The energy gap is 2.41 eV for Cd2Hg2Br2S2 and 2.5 eV for CdYb2S4.